Q: What thermal conductivity has been measured for KH2PO4 (in the basal plane, 319 K)?
A: 1.3395 W/(m K).

Task: give the experimental result for KGd(WO4)2 (C2/c, undoped, along m (optical indicatrix axis)).
Answer: thermal conductivity 3 W/(m K)

Q: What thermal conductivity has been measured for SiC (ceramic, hot pressed)?
A: 79.5 W/(m K).

Task: give the experimental result for Bi2Te3.
Answer: thermal conductivity 1 W/(m K)

Task: give the experimental result for YB6 (ceramic, lattice part, total minus Wiedemann-Franz electronic part, hot-pressed, 298 K).
Answer: thermal conductivity 12.6 W/(m K)

Q: What thermal conductivity has been measured for WC (WC type)?
A: 197 W/(m K).

Task: give the experimental result for Na (273 K).
Answer: thermal conductivity 134.9 W/(m K)

Q: What thermal conductivity has been measured for GaAs?
A: 44.3 W/(m K).

Task: give the experimental result for CdTe.
Answer: thermal conductivity 6.28 W/(m K)

Q: What thermal conductivity has been measured for TiO2 (ceramic, 298 K)?
A: 7.6 W/(m K).

Task: give the experimental result for Ag (99.9% pure, 293 K).
Answer: thermal conductivity 402 W/(m K)

Q: What thermal conductivity has been measured for Al6Si2O13 (mullite, 373 K)?
A: 5.39 W/(m K).

Q: What thermal conductivity has been measured for SiO2 (amorphous, fused silica, 373 K)?
A: 1.6 W/(m K).

Q: What thermal conductivity has been measured for Ca5In2Sb6 (Pbam, 900 K)?
A: 0.8 W/(m K).

Task: give the experimental result for SiC (ceramic, pressed and sintered, 2500 K).
Answer: thermal conductivity 14 W/(m K)

Task: give the experimental result for MgO (ceramic, corrected to zero porosity, 1273 K).
Answer: thermal conductivity 6.99 W/(m K)